Measured properties

In the laboratory, SiO2 (amorphous, vitreous silica, 300 K) shows a thermal conductivity of 1.37 W/(m K).
In the laboratory, C (polycrystal, diamond, mean grain size 7 um) shows a thermal conductivity of 1800 W/(m K).
According to lab measurements, Ge2Sb2Te5 (film, crystalline phase) has a thermal conductivity of 0.4 W/(m K).
In the laboratory, Pd (Fm-3m, fcc, 273 to 373 K) shows a thermal conductivity of 75.3 W/(m K).
According to lab measurements, Fe (Armco iron, 273 K) has a thermal conductivity of 87.9 W/(m K).
In the laboratory, TaC (fcc) shows a thermal conductivity of 23 W/(m K).
In the laboratory, Al2SiO4F2 (topaz, along a, 311 K) shows a thermal conductivity of 18.7 W/(m K).
In the laboratory, SiO2 (low quartz, along c, 298 K) shows a thermal conductivity of 10.4 W/(m K).
In the laboratory, Tl2ZrTe3 (cubic, 450 K) shows a thermal conductivity of 0.3 W/(m K).
In the laboratory, Na (bcc, 298 K) shows a thermal conductivity of 141 W/(m K).
In the laboratory, Cu (373 K) shows a thermal conductivity of 380 W/(m K).
According to lab measurements, Si0.75Ge0.25 (amorphous, film, sputtered, cross-plane) has a thermal conductivity of 0.76 W/(m K).
In the laboratory, Pb3Bi2S6 (lillianite, 800 K) shows a thermal conductivity of 1 W/(m K).
According to lab measurements, C (pyrolytic graphite, in the basal plane, 573 K) has a thermal conductivity of 936 W/(m K).
According to lab measurements, Ge (300 K) has a thermal conductivity of 59 W/(m K).
In the laboratory, (BaTiO3)93(Mn2Nb2O7)7 (solid solution, defect perovskite, 303 K) shows a thermal conductivity of 0.795 W/(m K).
In the laboratory, (La1.05S1.05)1.14NbS2 (polycrystal, lattice part, in-plane of textured sample, in the basal plane, 950 K) shows a thermal conductivity of 0.9 W/(m K).
In the laboratory, Si3N4 (ceramic, typical recommended value, 373 K) shows a thermal conductivity of 29.5 W/(m K).
According to lab measurements, Ga (along c, 273.2 K) has a thermal conductivity of 16 W/(m K).
According to lab measurements, KH2PO4 (in the basal plane, 293 K) has a thermal conductivity of 1.78 W/(m K).
In the laboratory, Cu2Te (polycrystal, direct annealed, no sintering, approximate, 600 K) shows a thermal conductivity of 0.7 W/(m K).
In the laboratory, Fe0.65Ni0.35 (Invar, 64Fe-36Ni by mass) shows a thermal conductivity of 10 W/(m K).
In the laboratory, Y3Al5O12 (1273 K) shows a thermal conductivity of 3 W/(m K).
According to lab measurements, Sb2Te3 (film, 130 nm thick, magnetron sputtered) has a thermal conductivity of 1 W/(m K).